Reported measurements

According to lab measurements, ZrTe (P63/mmc, NiAs type, 298 K) has a unit cell of a = 3.953 Å, c = 6.647 Å.
In the laboratory, Ba2SnSi2O7S (tetragonal) shows a unit cell of c = 5.484 Å.
According to lab measurements, CsNO3 (II (trigonal), 298 K) has a unit cell of a = 10.95 Å, c = 7.716 Å.
According to lab measurements, Cu8GeSe6 (β, hexagonal) has a unit cell of c = 11.785 Å.
According to lab measurements, Cs2Co3S4 (orthorhombic) has a unit cell of b = 11.23 Å, c = 13.88 Å.
According to lab measurements, UB4 (P4/mbm, ThB4 type) has a unit cell of a = 7.08 Å, c = 3.978 Å.
In the laboratory, Ti0.33Fe0.67OF (P42/mnm, rutile) shows a unit cell of a = 4.656 Å, c = 3.026 Å.
In the laboratory, Ca5(PO4)3F (P63/m, fluorapatite) shows a unit cell of a = 9.376 Å, c = 6.891 Å.
In the laboratory, BaTiO3 (cubic perovskite, above 120 C) shows a unit cell of a = 4.01 Å.
In the laboratory, PrScO3 (orthorhombic, Pbnm) shows a unit cell of a = 5.609 Å, b = 5.777 Å, c = 8.031 Å.
According to lab measurements, Ca3Co3.9Ru0.1O9 (ceramic, misfit-layered, nominal composition) has a unit cell of a = 4.834 Å, c = 10.851 Å.
In the laboratory, NaH2PO4(H2O)2 (orthorhombic) shows a unit cell of a = 7.233 Å, b = 11.35 Å, c = 6.621 Å.